[measured] ErPd2Sn (Fm-3m, L2_1 (Heusler)): magnetic order = antiferromagnetic
[measured] LaTiO3 (perovskite): magnetic order = antiferromagnetic